As measured, MoO3 is found to have a band gap of 2.8 eV.

As measured, ZnSnAs2 (I-42d, chalcopyrite, at Γ) is found to have a band gap of 0.7 eV.